{"formula": "CoGeTe (orthorhombic)", "source": "measured", "unit cell": "b = 6.233 Å"}
{"formula": "Cd4GeS6 (monoclinic)", "source": "measured", "unit cell": "b = 7.084 Å"}